The band gap is 0.08 eV for CeRu₄P₁₂ and 0 eV for LaRu₂Si₂.